compound	saturation moment per atom (measured) [μB]
ErFeAl (P63/mmc, MgZn2 type)	2.11
Mn5Sn3 (hexagonal NiIn type)	0.769
Eu2SiO4 (orthorhombic, 0 K)	1.86
Fe2VO4 (Fd-3m, spinel, at 11 kG, 4.2 K)	0.103
GdNi5 (P6/mmm, CaCu5 type)	1.02
La2Co7	0.733
La0.8Sr0.2Co0.95Al0.05O3 (polycrystal, approximate, at high field up to 7 T, 2 K)	0.2
Gd2Fe14B (4.2 K)	1.06
LaFe4As12 (Im-3, polycrystal, filled skutterudite)	0.0071
Fe3O4 (inverse spinel, from saturation magnetization, extrapolated to 0 K)	0.581
Co2MnSi (5 K)	1.24
MnSi (P213, B20, field-induced saturation at low temperature, not zero-field ferromagnet)	0.2
Ti0.95Fe0.05O2 (P42/mnm, film, rutile, vacuum annealed, oxygen deficient, on sapphire)	0.008
BaFe12O19 (magnetoplumbite, M-type)	0.616
NiFe2O4 (inverse spinel)	0.329
La0.60Ba0.40MnO3 (R-3c, polycrystal, rhombohedral perovskite)	0.658
NiFe2O4 (0 K)	0.329
Fe80P12.5C7.5 (amorphous)	1.68
UNi2 (spontaneous moment; literature values differ, 4.2 K)	0.0433
La0.85Sr0.15MnO3 (10 K)	0.84
Fe0.752Pt0.248	2.23
NiCr2O4 (saturation magnetisation at low temperature)	0.043
Rh1.2Ni0.8MnSn (Fm-3m, L2_1 Heusler)	1.01
MnFe2O4 (Fd-3m, spinel, 4.2 K)	0.657